Experimental results

## CaSiO3 (at 589 nm, wollastonite-2M, least principal value)
Measured results
refractive index: 1.618

## NaCl (Fm-3m, rock salt)
Measured results
refractive index: 1.5313

## PbF2 (film, visible)
Measured results
refractive index: 1.78

## BN (F-43m, zincblende, about 540-590 nm where possible)
Measured results
refractive index: 2.117

## SiO2 (amorphous, at 336564 nm, vitreous silica, at 29.712 cm-1)
Measured results
refractive index: 1.93

## SiO2 (amorphous, at 2500 nm, fused silica)
Measured results
refractive index: 1.43

## (UO3)6SO3(H2O)10 (at 589 nm, middle principal value)
Measured results
refractive index: 1.76

## Na2B4O7(H2O)5 (R32, at 589 nm, tincalconite, in the basal plane)
Measured results
refractive index: 1.461

## Na2C2O6 (middle principal value)
Measured results
refractive index: 1.458

## Pb3(PO4)2 (at 589 nm, greatest principal value)
Measured results
refractive index: 1.9702

## Ca3(PO4)2 (R-3c, at 589 nm, trigonal, in the basal plane)
Measured results
refractive index: 1.625

## GaP (at 1000 nm, 298 K)
Measured results
refractive index: 3.12